Laboratory data

| composition | bond length [Å], measured |
|---|---|
| CuO (for Cu-O) | 2 |
| In2O3 (Ia-3, cubic bixbyite, shortest of three unequal distances, In site with face-diagonal opposite corners unoccupied, for In-O) | 2.1 |
| KMg3(Si3Al)O10F2 (1M mica, mean of inner K-O bonds, for K-O) | 3 |
| Ni21Sn2B6 (Fm-3m, C6Cr23 type, for Ni-Ni) | 2.4 |
| CaAl2Si2O8 (primitive anorthite, shortest cation-oxygen distance, Ca(i) site, for Ca-O) | 2.3 |
| RbNiF3 (hexagonal BaTiO3 type, Rb(II) site, mean of 12 distances, for Rb-F) | 2.9 |
| SnWO4 (powder, β (cubic), microcubes, for W-O) | 1.8 |
| GaSb (sphalerite, for Ga-Sb) | 2.6 |
| SnS (α, shortest bond at three-coordinate Sn(II), for Sn-S) | 2.6 |
| Th (Fm-3m, fcc, for Th-Th, 293 K) | 3.6 |
| I2 (Cmce, orthorhombic (A14), for I-I, 293 K) | 2.7 |
| Ho7PtI12 (R-3, shorter of two cluster distances, for Ho-Ho) | 3.8 |
| Al2SiO5 (kyanite, mean, octahedral Al3 site, for Al-O) | 1.9 |
| NaI (Fm-3m, rocksalt, for Na-I) | 3.2 |
| PBH3(NH2)3 (P21/c, for P-N) | 1.7 |
| Na3RhH6 (for Rh-H) | 1.7 |
| Ti (β, bcc, for Ti-Ti, 1173 K) | 2.9 |
| Mn2SiO4 (Pnma, olivine, M1 site, mean of six, for Mn-O) | 2.2 |
| Tc (P63/mmc, hcp, for Tc-Tc, 298 K) | 2.7 |
| Rb6O (P63/m, mean of shortest metal-metal contacts within cluster, for Rb-Rb) | 3.5 |
| KCu(CN)2 (for Cu-N) | 2 |
| Li2BeSiO4 (γ, average in BeO4 groups, for Be-O) | 1.6 |
| Cs4(PO2NH)4(H2O)6 (P42/nmc, for P-O) | 1.5 |
| Ge (crystalline, for Ge-Ge) | 2.4 |